VRe₃ is a metallic conductor, and has no band gap.

V₆O₁₃ has a band gap of 0.12 eV.

What is the band gap of V₃Au? It has none, as it is a metal.

For Al₁₀V, the band gap is zero.